Laboratory data

compound, source, shear modulus [GPa]
"H2O (ice I, 257 K)", lab-measured, 3.5
WC (298 K), lab-measured, 270